Laboratory data

Q: What band gap has been measured for Zn0.67Mg0.33O (P63mc, film, wurtzite, approximate value, metastable epitaxial film)?
A: 3.8 eV.

Task: give the experimental result for NaBr (Fm-3m, NaCl structure, approximate value).
Answer: band gap 7.5 eV